P4O10 (O-form, orthorhombic) was studied experimentally, and its unit cell equals a = 16.3 Å, b = 8.12 Å, c = 5.25 Å.
NaAlSi3O8 (low albite) was studied experimentally, and its unit cell equals b = 12.781 Å.
AlN (P63mc, wurtzite, 298 K) was studied experimentally, and its unit cell equals c = 4.982 Å.
As measured, LiKSO4 (P63) is found to have a unit cell of a = 5.146 Å, c = 8.63 Å.
As measured, NbCoSi (Co2Si type) is found to have a unit cell of a = 6.231 Å, b = 3.66 Å, c = 7.07 Å.
KTiOAsO4 was studied experimentally, and its unit cell equals a = 13.13 Å, b = 6.581 Å, c = 10.781 Å.
Bi1.7Pb0.25Sr1.47Ca2.54Cu3.1O10 (orthorhombic, unspecified oxygen excess delta) was studied experimentally, and its unit cell equals a = 5.411 Å, b = 5.411 Å, c = 37.07 Å.
As measured, Mg12Si4O19(OH)2 (phase B, approximate value) is found to have a unit cell of b = 14.2 Å, c = 10 Å.